MgO (liquid metal containing dissolved oxygen, with Cu) by measurement -> work of adhesion 0.63 J/m²
C (graphite, liquid metal, with Pd, 1833 K) by measurement -> work of adhesion 2.5 J/m²
Al2O3 (solid metal, gamma-Fe, with Fe, 1273 K) by measurement -> work of adhesion 0.8 J/m²
TiC (ceramic, liquid metal, reactive wetting, after 120 min in argon, with Al0.904Cu0.096, 1073 K) by measurement -> work of adhesion 1.311 J/m²
C (graphite, liquid metal, with Nd, 1273 K) by measurement -> work of adhesion 1.185 J/m²
Al2O3 (liquid metal, with Cu, 1423 K) by measurement -> work of adhesion 0.46 J/m²
BN (cubic, liquid alloy, Sn + 1.5 wt.% Ti, in vacuum, with Sn0.964Ti0.036, 1073 K) by measurement -> work of adhesion 0.93 J/m²
Al2O3 (R-3c, (0001) face, α, solid metal particles, with Fe) by measurement -> work of adhesion 1.06 J/m²
ZrB2 (liquid metal, in argon, with Fe) by measurement -> work of adhesion 1.41 J/m²
C (graphite, liquid metal, carbon-free melt, non-equilibrium contact, with Rh, 2273 K) by measurement -> work of adhesion 3.185 J/m²
BN (cubic, liquid metal, with Al, 1373 K) by measurement -> work of adhesion 1.22 J/m²
C (graphite, liquid metal, nonreactive, with Sn, 1323 K) by measurement -> work of adhesion 0.065 J/m²
UO2 (liquid metal, in Ar + H2, with Fe) by measurement -> work of adhesion 1.11 J/m²
MgO ((110) face, liquid metal, from contact angle, with Bi, 873 K) by measurement -> work of adhesion 0.032 J/m²
Al2O3 (R-3c, (0001) face, α, liquid metal, in He, with Si) by measurement -> work of adhesion 0.875 J/m²
TiC (ceramic, liquid metal, reactive wetting, after 120 min in argon, with Al0.983Cu0.017, 1073 K) by measurement -> work of adhesion 1.023 J/m²